Reported measurements

By experiment, one obtains for SrBe0.75Ge1.25 (P6/mmm, AlB2 type) a unit cell of a = 4.08 Å, c = 4.66 Å.

By experiment, one obtains for K2ReF6 (P-3m1) a unit cell of a = 5.88 Å, c = 4.61 Å.

Measurements on SiO2 (P6322, LHP tridymite, high-temperature phase, listed with 400 C) yield a unit cell of a = 5.05 Å, c = 8.26 Å.

Measurements on Ti (hcp, 293 K) yield a unit cell of a = 2.95 Å, c = 4.68 Å.

Measurements on SiO2 (P6222, β-quartz) yield a unit cell of a = 5.01 Å, c = 5.47 Å.

Measurements on Dy6MnGe2S14 (hexagonal) yield a unit cell of a = 9.82 Å.

By experiment, one obtains for Ba0.5TaO3 (P4/mbm, tetragonal tungsten bronze) a unit cell of a = 12.6 Å, c = 3.95 Å.

By experiment, one obtains for Ce3S4 (I-43d, Th3P4 type) a unit cell of a = 8.61 Å.